CoP₃ possesses a forbidden gap of 0.43 eV. The forbidden gap of Co₄Sc₅Si₁₀ is 0 eV, as it is metallic. UCo₂ is a metal, with no forbidden gap. For CoSb₂, E_g = 0.17 eV.